CaCO3 (R-3c, at 535 nm, calcite, Tl line, along c) by measurement -> refractive index 1.4884
SiO2 (quartz, average over polarisations, millimetre wave, about 245 GHz) by measurement -> refractive index 2.13
Li2S2O6(H2O)2 (at 589 nm, orthorhombic, least principal value) by measurement -> refractive index 1.5487
BeO (at 430 nm, in the basal plane, 295.55 K) by measurement -> refractive index 1.7304
Mg2Al2SiO5(OH)4 (at 589 nm, amesite, single value for birefringent crystal) by measurement -> refractive index 1.58
RbTiOPO4 (at 404.7 nm, least principal value, 298 K) by measurement -> refractive index 1.8551
TiO2 (at 589 nm, rutile, in the basal plane) by measurement -> refractive index 2.61
Mg6Cr2(OH)16CO3(H2O)4 (barbertonite, single tabulated value) by measurement -> refractive index 1.557